[experimental] Hg0.78Cd0.22Te (7.2e+16 carriers per cm³, acceptor, p-type, for Sb): defect level above the valence band = 2 meV
[experimental] C (Fd-3m, diamond, acceptor, dilute limit, for B): defect level above the valence band = 370 meV
[experimental] GaAs (acceptor, approximate value, low concentration, for Si): defect level above the valence band = 30 meV
[experimental] ZnSe (acceptor, for Ag): defect level above the valence band = 430 meV
[experimental] ZnO (deep acceptor, Zn site, large lattice relaxation, approximate, for Li): defect level above the valence band = 800 meV
[experimental] ZnSe (film, acceptor, heavily Li-doped p-type, thermal activation energy, for Li): defect level above the valence band = 80 meV
[experimental] InAs (film, acceptor, InMnAs alloy film, acceptor concentration up to 1.0e18 cm-3, for Mn): defect level above the valence band = 23 meV
[experimental] InP (film, acceptor, approximate activation energy, MBE-grown at higher P4 pressure, for Mn): defect level above the valence band = 280 meV
[experimental] CuInS2 (acceptor, for Cu vacancy): defect level above the valence band = 100 meV
[experimental] SiC (acceptor, hexagonal site, for Al): defect level above the valence band = 198 meV
[experimental] GaAs (acceptor, for Mg): defect level above the valence band = 28 meV
[experimental] GaN (P63mc, wurtzite, acceptor, singly negative Zn on N site (tentative), C-band, for Zn): defect level above the valence band = 1020 meV
[experimental] GaP (acceptor, P site, for C): defect level above the valence band = 54 meV
[experimental] GaAs0.62P0.38 (acceptor, Be-implanted, for Be): defect level above the valence band = 35 meV
[experimental] ZnO (film, acceptor, P on O site, from thermal quenching of acceptor-bound exciton peak, for P): defect level above the valence band = 125 meV
[experimental] GaAs (acceptor, approximate thermal activation energy, p-type layer converted by annealing in hydrogen, for Mn): defect level above the valence band = 100 meV